Reported measurements

[experimental] Li2Si8Al2O20(H2O)5 (at 589 nm): refractive index = 1.48
[experimental] Nb0.67Ti0.33 (at 5000 nm, not annealed): refractive index = 10.8
[experimental] Ge (at 25000 nm): refractive index = 4
[experimental] Ca1.7Na0.3Al1.7Si1.3O7 (at 589 nm, along c): refractive index = 1.628
[experimental] SiO2 (at 589 nm, high cristobalite (α-cristobalite in the source's naming), high-temperature cubic phase): refractive index = 1.474
[experimental] Al2O3 (R-3c, at 694.3 nm, corundum, ruby, 0.05 wt% Cr2O3, in the basal plane, 298 K): refractive index = 1.763
[experimental] Ca3(PO4)2 (β, greatest principal value): refractive index = 1.622
[experimental] Si (Fd-3m, diamond, approximate, infrared transmission range): refractive index = 3.4
[experimental] BaZr(SiO3)3 (at 589 nm, greatest principal value): refractive index = 1.691
[experimental] Fe3(AsO4)2(H2O)8 (at 589 nm, parasymplesite): refractive index = 1.66
[experimental] BaTiO3 (at 589 nm, 393 K): refractive index = 2.46
[experimental] Y2(MoO4)3 (at 570 nm, tetragonal, along c): refractive index = 2.031
[experimental] KMgCl3(H2O)6 (at 589 nm, carnallite, orthorhombic, middle principal value): refractive index = 1.475
[experimental] Zn(OH)2 (at 589 nm, middle principal value): refractive index = 1.5777
[experimental] Na0.2Ca0.8Al1.8Si2.2O8 (at 589 nm, plagioclase (bytownite), low-temperature, middle principal value): refractive index = 1.5729
[experimental] TiO2 (P42/mnm, at 517 nm, rutile, along c): refractive index = 2.9838